Laboratory data

Q: What ferroelectric Curie temperature has been measured for Pb(Zr0.4Ti0.4Zn0.02613Ni0.00653Li0.0105Mn0.02Nb0.12315Sb0.01368)O3 (ceramic)?
A: 285.6 °C.

Q: What ferroelectric Curie temperature has been measured for Na0.5Bi4.5Ti4O15 (ceramic, 0.1 Mn-doped, hot-forged, grain-oriented (F = 0.98))?
A: 660 °C.

Q: What ferroelectric Curie temperature has been measured for (Pb(Yb0.5Nb0.5)O3)0.50(PbTiO3)0.50 (perovskite, approximate value, at morphotropic phase boundary composition)?
A: 360 °C.

Task: give the experimental result for NaSr2Nb5O15.
Answer: ferroelectric Curie temperature 270 °C

Q: What ferroelectric Curie temperature has been measured for PbIn0.18Mg0.1Nb0.38Ti0.34O3 (ceramic, textured)?
A: 225 °C.

Q: What ferroelectric Curie temperature has been measured for K0.475Na0.475Li0.05NbO3?
A: 426 °C.

Q: What ferroelectric Curie temperature has been measured for Bi0.46Na0.46Ba0.08TiO3 (film, permittivity peak at 100 kHz, sol-gel film)?
A: 241 °C.

Task: give the experimental result for LiNbO3 (trigonal, congruent composition).
Answer: ferroelectric Curie temperature 1150 °C